The accepted value for the energy gap of ZnCd4Te5 is about 1.64 eV. For Cs2ZnGe3Te8, $E_g$ = 1.07 eV.